Values from experiment

AgHoTe2 (trigonal, CuScS2 type) by measurement -> unit cell a = 4.3 Å, c = 7.01 Å
Sn2Sb2Se5 (orthorhombic) by measurement -> unit cell a = 35.08 Å, b = 25.87 Å, c = 4.09 Å
Y (P63/mmc, α, hcp) by measurement -> unit cell a = 3.65 Å, c = 5.73 Å
XeF5RuF6 (orthorhombic) by measurement -> unit cell a = 16.77 Å, b = 8.21 Å, c = 5.62 Å
YCo3 (R-3m, PuNi3 type) by measurement -> unit cell a = 5 Å, c = 24.27 Å
KHg(SCN)3 (monoclinic) by measurement -> unit cell a = 11.08 Å, b = 4.07 Å, c = 10.91 Å
Cu (Fm-3m, fcc) by measurement -> unit cell a = 3.61 Å
FePb3Sn4Sb2S14 (cylindrite, pseudo-tetragonal slab of incommensurate triclinic layer structure) by measurement -> unit cell a = 11.73 Å, b = 5.79 Å, c = 5.81 Å
CuLi2Fe(CN)6 (J2_1 or related type) by measurement -> unit cell a = 9.98 Å
Nb2C (P-31m, hexagonal) by measurement -> unit cell a = 5.42 Å, c = 4.97 Å
Be2Mn (P63/mmc, MgZn2 type (C14)) by measurement -> unit cell a = 4.24 Å, c = 6.92 Å
NbSn2 (orthorhombic) by measurement -> unit cell a = 5.64 Å, b = 9.85 Å, c = 19.21 Å
Al3CON (trigonal) by measurement -> unit cell a = 5.45 Å, c = 14.94 Å
Rb6HgS4 (hexagonal) by measurement -> unit cell a = 10.34 Å, c = 7.94 Å
BPO4 (I-4, low-cristobalite) by measurement -> unit cell c = 6.65 Å
SrGa2Si2O8 (feldspar) by measurement -> unit cell a = 8.48 Å, b = 13.13 Å, c = 14.48 Å